Experiment gives K2U2O7 (R-3m) a unit cell of a = 3.96 Å, c = 19.82 Å.

Experiment gives W2C (hcp, 298 K) a unit cell of a = 2.985 Å, c = 4.716 Å.